formula, source, unit cell
Tl4SnS4 (monoclinic), experimental, c = 15.398 Å
"PbYb0.5Ta0.5O3 (Pm-3m, cubic perovskite)", experimental, a = 4.14 Å
MgSO4(H2O)7 (epsomite), experimental, "a = 11.799 Å, b = 12.05 Å, c = 6.822 Å"
CaC2 (tetragonal), experimental, c = 6.37 Å
"Ga2O3 (β, nanowires about 60 nm across)", experimental, "a = 12.23 Å, b = 3.04 Å, c = 5.8 Å"
"(PbS)1.12VS2 (monoclinic misfit layer, PbS sublattice)", experimental, a = 5.72 Å
"CuS (P63/mmc, covellite)", experimental, "a = 3.802 Å, c = 16.43 Å"
RbPb2Br5 (K3_4), experimental, "a = 8.43 Å, c = 14.5 Å"